formula & method & Young's modulus [GPa] \\
\hline
BaTiO3 (ceramic, commercial ceramic, manufacturer's value) & experiment & 123 \\
Fe (minimum over crystal directions) & experiment & 132 \\
Al2O3 (ceramic, sintered) & experiment & 324.1 \\
BN (hexagonal, atomically thin, 1 to 9 layers, in the basal plane) & experiment & 865 \\
SiO2 (amorphous, 300 K) & experiment & 80 \\
TiB2 (film, columnar-grained coating) & experiment & 405 \\
B4C (whisker) & experiment & 447.9 \\
HfNiSn (polycrystal, half-Heusler, hot-pressed) & experiment & 161.1 \\
Au (bulk reference value, conventional grain size) & experiment & 84 \\
Si3N4 (ceramic, cutting-tool ceramic) & experiment & 300 \\
Al (293 K) & experiment & 70.3 \\
P (white) & experiment & 4.61 \\
Zn (minimum over crystal directions, 298 K) & experiment & 34.9 \\
Si (n-type, along [100], 298 K) & experiment & 130 \\
TiN & experiment & 345 \\
ZrO2 (1073 K) & experiment & 130 \\
SnO2 & experiment & 233 \\
Mg (hcp, average) & experiment & 41 \\
MoSi2 (ceramic) & experiment & 421 \\
B4C (fibre, density 2.36 g/cm3) & experiment & 483 \\
Y (hcp) & experiment & 63.5 \\
Al2O3 (ceramic, 99.9% pure, sintered) & experiment & 386 \\
Ni (bulk) & experiment & 205 \\
Mg87.5Ca5Ni7.5 (amorphous, melt-spun metallic glass) & experiment & 47 \\
BN (polycrystal, hexagonal, pyrolytic (CVD), textured, approximate, along a, 298 K) & experiment & 20 \\
Ta0.98O0.02 (oxygen dissolved in annealed tantalum) & experiment & 193 \\
Al87Y8Ni5 (amorphous) & experiment & 71 \\
Si (along [110]) & experiment & 169 \\
Si3N4 (amorphous, 298 K) & experiment & 290 \\
Cu (commercial purity, typical) & experiment & 117 \\
Cr (film, electrodeposited at 50 C, annealed 1 h at 1200 C) & experiment & 225.55 \\
BeO (ceramic, 99.6% purity) & experiment & 350 \\